Laboratory data

[measured] TiO2 (P42/mnm, powder, rutile, pigment, single average value): refractive index = 2.76
[measured] (UO3)2(V2O5)3(H2O)15 (at 589 nm, uvanite, least principal value): refractive index = 1.817